| formula | work function [eV], experimental |
|---|---|
| Fe ((111) face, bcc) | 4.81 |
| Al (very clean surface, typical value) | 4.3 |